compound, source, Young's modulus [GPa]
"Bi (polycrystal, as cast, 298 K)", experimental, 34.13